Measured properties

[experimental] Ti0.69V0.31 (bcc, high purity alloy Ti-31V, about 1.9 at.% H, for H, 360 K): diffusion coefficient = 1e-06 cm²/s
[experimental] Si (for In, 1473 K): diffusion coefficient = 8.3e-13 cm²/s